| formula | Curie-Weiss temperature [K], measured |
|---|---|
| UCu3Cr2Al7 (polycrystal, modified Curie-Weiss fit) | -83.9 |
| Er (fit 100-300 K) | 40 |
| Ti0.240Co0.242Ga0.518 | 20 |
| La1.85Sr0.15Cu0.9Ni0.1O4 (tetragonal, fit 20-300 K with temperature-independent term) | -2 |
| PrNiSi2 (Cmcm, CeNiSi2 type) | 20 |
| Pb0.92Mn0.08Te (Fm-3m, NaCl type, Curie-Weiss fit 300 to 650 K) | 16 |
| Gd0.5Er0.5Cr0.6Mn0.4O3 (high-temperature paramagnetic region, 100 Oe) | -23.73 |
| PuH3 (hexagonal) | 98 |